formula & method & Young's modulus [GPa] \\
\hline
SiC (ceramic, α, injection molded sintered, secant modulus, not corrected for porosity, 1273 K) & experiment & 352 \\
B4C (293 K) & experiment & 448 \\
V (Im-3m, bcc, 293 K) & experiment & 126.7 \\
SiO2 (amorphous, film, oxide film) & experiment & 66 \\
Pb (polycrystal, annealed, commercial purity) & experiment & 16 \\
Ru (hcp, 293 K) & experiment & 476 \\
Fe & experiment & 206.63 \\
La (P63/mmc, dhcp) & experiment & 38 \\
H2O (ice, 273 K) & experiment & 9.5 \\
BaTiO3 & experiment & 135 \\
Ba0.97Pb0.03TiO3 (ceramic, composition converted from 96:4 by mass) & experiment & 114 \\
Au (fcc, commercial purity) & experiment & 80 \\
SiC (ceramic, hot-pressed, grade SiC-B) & experiment & 446 \\
Si3N4 (ceramic, hot-pressed, porosity below 0.1%) & experiment & 300 \\
Er (hcp) & experiment & 73.3 \\
Be40Ti50Zr10 (amorphous, 298 K) & experiment & 105 \\
Mg (hexagonal) & experiment & 45 \\
Tm & experiment & 74 \\
Mn (polycrystal, α, annealed, 298 K) & experiment & 198 \\
WC (ceramic, typical technical grade) & experiment & 704 \\
ZrSi2 & experiment & 259.97 \\
Nb3Sn (Pm-3n, polycrystal, A15, doped with 2 at.% Ti, 300 K) & experiment & 144 \\
Si ((100) wafer, 385 um thick, along [100]) & experiment & 129.35 \\
Gd2O3 (ceramic, containing about 2% Tb, sintered at 1500 C) & experiment & 124 \\